{"formula": "V2O5 (orthorhombic)", "source": "measured", "unit cell": "a = 11.48 Å, b = 4.36 Å, c = 3.55 Å"}